- AlO(OH) (diaspore, 298 K): unit cell (lab-measured) a = 4.401 Å, b = 9.421 Å, c = 2.845 Å